{"formula": "Bi3.65Nd0.35Ti3O12 (film, 2p3/2, for Ti)", "source": "experimental", "core-level binding energy [eV]": 457.83}